Measured properties

Researchers measured Al23O27N5 (cubic γ-AlON) and found that its melting point is 2165 °C.
Researchers measured CoBr2 (under HBr and nitrogen) and found that its melting point is 678 °C.
When SiO2 (β-cristobalite) is measured, the melting point is 1705 °C.
Researchers measured RbCl (Fm-3m, NaCl structure) and found that its melting point is 718 °C.
When P4O10 (Fdd2, orthorhombic) is measured, the melting point is 569 °C.
Researchers measured GeI2 and found that its melting point is 428 °C.
When Cs2S6 is measured, the melting point is 185 °C.
Researchers measured BN (α) and found that its melting point is 3000 °C.